- GdCa4O(BO3)3: unit cell (experimental) a = 8.095 Å